## Cu2GeSe3 (298 K)
Measured results
standard entropy: 233.3 J/(mol K)